Measured properties

| formula | static permittivity, measured |
|---|---|
| Ba0.6Sr0.4TiO3 (film, Ag-doped) | 269.3 |
| CaSiO3 (ceramic, wollastonite, at microwave frequency) | 5 |
| LiGaO2 (mm2, constant stress, along a) | 7.2 |
| Ge (at 300 GHz, partly sample-dependent) | 15.9 |